Experimental results

## Sb2S3 (Pnma, at 400 nm, stibnite, R1, lower of the two polarised reflectances)
Experimental results
reflectance: 34.2 %

## KCl (at 82000 nm)
Experimental results
reflectance: 36 %

## Sn (at 2000 nm, polished surface)
Experimental results
reflectance: 87 %

## AuAgTe4 (P2/c, at 460 nm, sylvanite, in air, maximum reflectance Rg, greatest principal value)
Experimental results
reflectance: 55.8 %

## CuBiS2 (at 650 nm, emplectite, lower value of bireflectant pair, read from dispersion curve)
Experimental results
reflectance: 36 %

## Ag (at 250 nm)
Experimental results
reflectance: 25 %

## Au (film, at 8000 nm)
Experimental results
reflectance: 99 %

## Ti3O5 (at 589 nm, anosovite, minimum over orientations, anisotropic)
Experimental results
reflectance: 9.4 %

## ZnS (F-43m, sphalerite, red light)
Experimental results
reflectance: 18 %

## NiAs (P63/mmc, at 546 nm, nickeline, in air, natural mineral, in the basal plane)
Experimental results
reflectance: 51.4 %

## FeAsS (P21/c, at 580 nm, arsenopyrite, R2, polarised, polished section)
Experimental results
reflectance: 51.3 %

## Au (film, at 1500 nm, electrolytically deposited, normal incidence)
Experimental results
reflectance: 97.3 %

## HgSe (F-43m, at 700 nm, tiemannite)
Experimental results
reflectance: 28 %

## Ag2FeSnS4 (I-42m, at 640 nm, hocartite, R2 polarisation; natural, some Zn on Fe site)
Experimental results
reflectance: 25.2 %

## Rh (film, at 400 nm, freshly evaporated mirror coating, normal incidence)
Experimental results
reflectance: 77.4 %

## BaTiO3 (at 647 nm, mainly polished surfaces, 298 K)
Experimental results
reflectance: 16 %

## Mg (at 589.3 nm)
Experimental results
reflectance: 93 %

## Cu (at 590 nm, native copper mineral, read from dispersion curve)
Experimental results
reflectance: 68 %

## Ag3AsS3 (at 420 nm, proustite, maximum)
Experimental results
reflectance: 39 %

## Te (at 1060 nm, listed for 0.9-1.1 um band)
Experimental results
reflectance: 49.5 %

## Pb3As4S9 (P-1, at 640 nm, baumhauerite, R2, polarised, anisotropic section)
Experimental results
reflectance: 35.8 %

## Fe (at 650 nm)
Experimental results
reflectance: 60 %

## Sb (at 589 nm)
Experimental results
reflectance: 70 %

## FeIn2S4 (at 545 nm, indite)
Experimental results
reflectance: 29 %

## Ni11As8 (P41212, at 580 nm, maucherite, R2, higher reflectance of anisotropic section)
Experimental results
reflectance: 52.5 %

## Pd9Te4 (P21/c, at 700 nm, telluropalladinite, polished section)
Experimental results
reflectance: 60.1 %

## Ag (at 1000 nm, polished metal)
Experimental results
reflectance: 96 %

## Ta (at 1000 nm)
Experimental results
reflectance: 78 %

## Al (at 10600 nm)
Experimental results
reflectance: 99 %

## HgS (F-43m, at 640 nm, metacinnabar, natural mineral, polished section)
Experimental results
reflectance: 24.9 %

## ZnS (F-43m, at 400 nm, sphalerite, natural mineral, mean of measurements, in air)
Experimental results
reflectance: 19.2 %

## Ag (specular, averaged over solar spectrum, new surface)
Experimental results
reflectance: 94 %